Measured properties

Experiment gives Ge (purest material, drift, 300 K) a hole mobility of 1900 cm²/(V s).
Experiments find that GaAs (1.9e+16 carriers per cm³, p-type, neutron-transmutation doped, compensated, annealed 830 C, Hall, 298 K) has a hole mobility of 337 cm²/(V s).
Experiments find that InSb (F-43m, zincblende) has a hole mobility of 780 cm²/(V s).
Experiments find that Te (approximate value, 300 K) has a hole mobility of 560 cm²/(V s).
Experiments find that Cu2O (Pn-3m) has a hole mobility of 100 cm²/(V s).
Experiment gives InP (298 K) a hole mobility of 200 cm²/(V s).
Experiments find that GaAs (intrinsic, 300 K) has a hole mobility of 400 cm²/(V s).
Experiment gives ZnO (film, 3.3e+17 carriers per cm³, p-type, Na-doped, on r-plane sapphire) a hole mobility of 0.28 cm²/(V s).